Experimental results

Co3(AsO4)2 (P21/c, shortest Co-O at Co(2) site, for Co-O) by measurement -> bond length 2.042 Å
CuAl6(OH)8(PO4)4(H2O)4 (turquoise, to OH, two of four square-planar bonds, for Cu-O) by measurement -> bond length 1.92 Å
UGa5Co (P4/mmm, HoGa5Co type, for Ga-Ga) by measurement -> bond length 2.581 Å
K2Cu(SO4)2(H2O)6 (Tutton salt, Cu-O(7), intermediate bond, for Cu-O, 298 K) by measurement -> bond length 2.069 Å